Ni2Si | experimental | melting point 1320 °C
Ir | experimental | melting point 2440 °C
Th (cubic) | experimental | melting point 1750 °C
Ni2P | experimental | melting point 1100 °C
Na10Fe2Si8O24 | experimental | melting point 838 °C
BN (hexagonal, graphite-like) | experimental | melting point 2980 °C
W (approximate, rounded value) | experimental | melting point 3400 °C
MnO (Fm-3m, NaCl type) | experimental | melting point 1790 °C